compound	optical gap (lab-measured) [eV]
I (powder, absorption edge of bulk iodine, diffuse reflectance)	1.26
WSe2 (monolayer, trigonal prismatic)	1.64
CdO (film, 2 M% Mn-doped, SILAR-grown)	2.39
TiO2 (film, Tauc plot)	3.18
MoO3 (film, CVD, annealed at 400 C, indirect allowed, Tauc plot)	2.7
ZnO (film, Al-doped, sputtered in Ar at 100 C, Tauc plot, 298 K)	3.24
CdS (approximate one-photon absorption edge, 298 K)	2.5
Zn0.7Mg0.3O (film, approximate value, optical transmittance, 298 K)	4.1